Laboratory data

- W2C: microindentation hardness (experimental) 3000 kgf/mm²
- CaO (Fm-3m, NaCl type): microindentation hardness (experimental) 400 kgf/mm²
- TiB2 (film, 293 K): microindentation hardness (experimental) 3250 kgf/mm²
- PtB1.1: microindentation hardness (experimental) 940 kgf/mm²
- MoB (100 g load): microindentation hardness (experimental) 1570 kgf/mm²
- PuC (50-100 g load): microindentation hardness (experimental) 900 kgf/mm²
- Zr0.88Y0.24O2.12 (cubic, load 200 g, along [111]): microindentation hardness (experimental) 1455 kgf/mm²
- TiSi (orthorhombic, 100 g load): microindentation hardness (experimental) 1050 kgf/mm²
- Cr (film, electrodeposited from Cr(VI) bath): microindentation hardness (experimental) 610 kgf/mm²
- TaB2 (hexagonal): microindentation hardness (experimental) 1700 kgf/mm²
- Mn2B: microindentation hardness (experimental) 1800 kgf/mm²
- NbSn2 (δ, phase within annealed cast Nb-Sn alloy): microindentation hardness (experimental) 600 kgf/mm²
- UAl4 (60 gf load): microindentation hardness (experimental) 322 kgf/mm²
- TiB2: microindentation hardness (experimental) 3300 kgf/mm²
- ThS (cubic): microindentation hardness (experimental) 246 kgf/mm²
- TaC0.83 (100 g load, approximate composition, unconfirmed maximum): microindentation hardness (experimental) 2400 kgf/mm²
- Cr2N (11.2% N, load 50 g): microindentation hardness (experimental) 1571 kgf/mm²
- Mo (along [100]): microindentation hardness (experimental) 157 kgf/mm²
- Ti (film, deposited at 400 °C, 298 K): microindentation hardness (experimental) 200 kgf/mm²
- Cu2SnS3 (F-43m, B3): microindentation hardness (experimental) 283 kgf/mm²
- Zn (film, electrodeposited, fine-grained): microindentation hardness (experimental) 56 kgf/mm²
- Se (amorphous, 273 K): microindentation hardness (experimental) 45.8 kgf/mm²
- TaC0.50 (β (hexagonal Ta2C)): microindentation hardness (experimental) 947 kgf/mm²
- Al2O3 (film, evaporated thick deposit, deposited at 1400 C, 298 K): microindentation hardness (experimental) 1000 kgf/mm²